Measured properties

composition, source, longitudinal speed of sound [m/s]
"ZnO (piezoelectric thickness mode, along c)", measured, 6400
Ti4AlN3 (413 MAX phase), measured, 8680
"C (Fd-3m, diamond)", measured, 18300
"Zn4Si2O7(OH)2(H2O) (hemimorphite, near b-c plane; along = direction cosines, along [0.015,-0.713,0.701], 298 K)", measured, 5530
Zn3P2 (polycrystal), measured, 5180
"Zn4Si2O7(OH)2(H2O) (hemimorphite, near a-b plane; along = direction cosines, along [-0.294,0.956,-0.005], 298 K)", measured, 6400
"NaCl (halite, mean seismic velocity of natural halite)", measured, 4500
"Zn4Si2O7(OH)2(H2O) (hemimorphite, near a-c plane; along = direction cosines, along [-0.985,0.003,-0.176], 298 K)", measured, 5060
"BaSnO3 (cubic, flux-grown, 298 K)", measured, 6150
"K0.8Na0.2NbO3 (orthorhombic, poled along [001]C, multidomain, gives c11E, along [100], 298 K)", measured, 7860
"Mg1.8Fe0.2SiO4 (Fd-3m, ringwoodite, hydrous sample, water content not in formula, along [100])", measured, 9040
"Zn4Si2O7(OH)2(H2O) (hemimorphite, near b-c plane; along = direction cosines, along [-0.021,0.966,0.256], 298 K)", measured, 6400
"Zn4Si2O7(OH)2(H2O) (hemimorphite, near a-b plane; along = direction cosines, along [-0.735,0.678,0.015], 298 K)", measured, 5870
"Bi2Sr2CaCu2O8 (ceramic, Bi2212, highly textured, in the basal plane, 290 K)", measured, 4370
GaAs, measured, 5150
"Zn4Si2O7(OH)2(H2O) (hemimorphite, near b-c plane; along = direction cosines, along [0.022,0.000,1.000], 298 K)", measured, 5880
"Ta (Im-3m, bcc)", measured, 4100
"Pb (isotropic, derived from tabulated elastic moduli)", measured, 2160
"URu2Si2 (tetragonal, along c)", measured, 5390
Ti3AlC2 (312 MAX phase), measured, 8880
Si3N4 (ceramic), measured, 10800
"Pd0.775Cu0.06Si0.165 (amorphous, as-spun metallic glass ribbon)", measured, 4500
"Pb (annealed, 298 K)", measured, 2160
"Al23O27N5 (Fd-3m, polycrystal, γ-AlON, cubic spinel structure)", measured, 10200
"Zn4Si2O7(OH)2(H2O) (hemimorphite, near a-b plane; along = direction cosines, along [-0.954,-0.298,0.045], 298 K)", measured, 5290
"Ir (polycrystal, 293 K)", measured, 5280
"B4C (R-3m, rhombohedral, near B4C, 300 K)", measured, 13800
"TeO2 (paratellurite, from elastic constants and density, along [100])", measured, 3050
"H2O (ice, maximum density, polar ice sheets, 253 K)", measured, 3840
"LiNbO3 (R3c, along Y)", measured, 6880
"O2 (polycrystal, γ, 48 K)", measured, 1400
"Zn4Si2O7(OH)2(H2O) (hemimorphite, near b-c plane; along = direction cosines, along [0.029,-1.000,-0.006], 298 K)", measured, 6430